Values from experiment

## InSb (pulled, est. impurities 8e14 cm-3, 77 K)
Lab-measured results
hole mobility: 10200 cm²/(V s)

## C (Fd-3m, diamond, synthetic, boron-doped, NA-ND 3.5e16 cm-3, 300 K)
Lab-measured results
hole mobility: 88 cm²/(V s)

## Sn (grey tin, 298 K)
Lab-measured results
hole mobility: 1000 cm²/(V s)

## Si (film, 3.7e+16 carriers per cm³, Ga-doped p-type, LPE from In melt, cooled 0.5 C/min)
Lab-measured results
hole mobility: 263 cm²/(V s)

## Ge (approximate, 298 K)
Lab-measured results
hole mobility: 1800 cm²/(V s)

## C (film, 1e+14 carriers per cm³, diamond, boron-doped homoepitaxial CVD film, p-type, Hall, 298 K)
Lab-measured results
hole mobility: 290 cm²/(V s)

## Cu2S (2.2e+19 carriers per cm³, p-type, undoped, 300 K)
Lab-measured results
hole mobility: 2.57 cm²/(V s)

## Bi2Se3 (R-3m, trigonal)
Lab-measured results
hole mobility: 40 cm²/(V s)

## InAs (very lightly doped limit, 300 K)
Lab-measured results
hole mobility: 450 cm²/(V s)

## HgTe (cubic, 300 K)
Lab-measured results
hole mobility: 160 cm²/(V s)

## FeCr2S4 (Fd-3m, 1e+19 carriers per cm³, spinel, p-type, 77 K)
Lab-measured results
hole mobility: 0.2 cm²/(V s)

## PbSe (Fm-3m, rock-salt, 300 K)
Lab-measured results
hole mobility: 950 cm²/(V s)

## InP (F-43m, zincblende, acceptor density about 1e17 cm-3, 300 K)
Lab-measured results
hole mobility: 150 cm²/(V s)

## GaN (P63mc, film, 2.6e+17 carriers per cm³, wurtzite, p-type, Mg-doped, MOCVD, Hall)
Lab-measured results
hole mobility: 11.9 cm²/(V s)

## GaAs (film, 1e+17 carriers per cm³, p-type, residual carbon doping, Hall, 77 K)
Lab-measured results
hole mobility: 730 cm²/(V s)

## Cd0.23Hg0.77Te (film, 5e+16 carriers per cm³, p-type at 40 K, as-grown by MBE at 170 C, Hall, 40 K)
Lab-measured results
hole mobility: 220 cm²/(V s)

## Cu1.94S (4e+20 carriers per cm³, Hall, 298 K)
Lab-measured results
hole mobility: 7 cm²/(V s)

## InSb (approximate, 298 K)
Lab-measured results
hole mobility: 850 cm²/(V s)

## Si (film, 1.5e+16 carriers per cm³, p-type, 1.5 um heteroepitaxial (100) film on sapphire, deposited at 1000 C, after oxidation, Hall)
Lab-measured results
hole mobility: 195 cm²/(V s)

## GaN (P63mc, wurtzite, purest material, drift, 300 K)
Lab-measured results
hole mobility: 30 cm²/(V s)

## CdTe (F-43m, zincblende, 300 K)
Lab-measured results
hole mobility: 75 cm²/(V s)

## Cu2O (film, undoped, sputtered on quartz, before annealing, Hall)
Lab-measured results
hole mobility: 10 cm²/(V s)

## C (Fd-3m, film, diamond, B-doped CVD film, 6.4e16 cm-3 doping, Hall, 215 K)
Lab-measured results
hole mobility: 2750 cm²/(V s)

## GaAs (F-43m, zincblende, 77 K)
Lab-measured results
hole mobility: 7000 cm²/(V s)